Laboratory data

[experimental] SiO2 (amorphous, film, at 632.8 nm, PECVD at 300 °C): refractive index = 1.5
[experimental] Al2O3 (at 589 nm, hexagonal, in the basal plane): refractive index = 1.8
[experimental] Ge (infrared, beyond absorption edge at 1.8 um): refractive index = 4
[experimental] LiRbB4O7 (at 587.5 nm, greatest principal value, 298 K): refractive index = 1.5
[experimental] ZnCO3: refractive index = 1.7
[experimental] AgGaSe2 (in the basal plane): refractive index = 2.6
[experimental] Al2O3 (R-3c, at 450 nm, sapphire, along c): refractive index = 1.8
[experimental] BaAl2Si2O8 (at 535 nm, paracelsian, least principal value): refractive index = 1.6
[experimental] SiO2 (at 589.2 nm, α-quartz): refractive index = 1.5
[experimental] VO2 (film, at 633 nm, metallic state, at transition, 341 K): refractive index = 3
[experimental] KAlSi3O8 (at 589 nm, sanidine, single value): refractive index = 1.5
[experimental] Na2ZrSi3O9(H2O)3 (R32, at 589 nm, hilairite, along c): refractive index = 1.6